{"formula": "ZrO2 (cubic, mean, 293 to 973 K)", "source": "lab-measured", "linear thermal expansion coefficient [10⁻⁶/K]": 11}
{"formula": "SrZrO3 (mean coefficient, undoped)", "source": "lab-measured", "linear thermal expansion coefficient [10⁻⁶/K]": 9.7}
{"formula": "Sn", "source": "lab-measured", "linear thermal expansion coefficient [10⁻⁶/K]": 23}
{"formula": "Mg1.98Zn0.02Al4Si5O18 (hexagonal cordierite (indialite structure), along a, 298 to 1083 K)", "source": "lab-measured", "linear thermal expansion coefficient [10⁻⁶/K]": 2.6}
{"formula": "CaCO3 (at 273 or 293 K, in the basal plane)", "source": "lab-measured", "linear thermal expansion coefficient [10⁻⁶/K]": -5.8}
{"formula": "Nb2N (hexagonal)", "source": "lab-measured", "linear thermal expansion coefficient [10⁻⁶/K]": 3.3}
{"formula": "SiC (ceramic, mean up to this temperature)", "source": "lab-measured", "linear thermal expansion coefficient [10⁻⁶/K]": 4.6}
{"formula": "Al (Fm-3m, fcc, 273 to 373 K)", "source": "lab-measured", "linear thermal expansion coefficient [10⁻⁶/K]": 24}
{"formula": "Na0.99Ag0.01Cl (NaCl doped with 1% Ag, 85 K)", "source": "lab-measured", "linear thermal expansion coefficient [10⁻⁶/K]": 22}
{"formula": "LiB3O5 (along a, 273 K)", "source": "lab-measured", "linear thermal expansion coefficient [10⁻⁶/K]": 107}
{"formula": "ZrSiO4 (ceramic, zircon, 293 to 1273 K)", "source": "lab-measured", "linear thermal expansion coefficient [10⁻⁶/K]": 4.2}
{"formula": "U (293 to 573 K)", "source": "lab-measured", "linear thermal expansion coefficient [10⁻⁶/K]": 16}